Measured properties

When MgB2 (hexagonal) is measured, the superconducting temperature is -233 °C.